Task: give the experimental result for Zr0.872Y0.256O2.128 (cubic, vacuum annealed at 2000 C, slightly oxygen-deficient).
Answer: unit cell a = 5.143 Å

Task: give the experimental result for TmFeO3.
Answer: unit cell a = 5.249 Å, b = 5.572 Å, c = 7.582 Å

Task: give the experimental result for RbCl (Fm-3m, rock-salt, 298 K).
Answer: unit cell a = 6.58 Å

Q: What unit cell has been measured for CrY2S4 (orthorhombic, cell with halved c)?
A: a = 12.52 Å.